Measured properties

Experiments find that W (from single-crystal elastic compliances, along [100], 298 K) has a Young's modulus of 385 GPa.
Experiments find that BaTiO3 (ceramic, 95% dense, 95% pure, 294 K) has a Young's modulus of 110 GPa.